## CuI (γ)
Measured results
electron mass: 0.33 m_e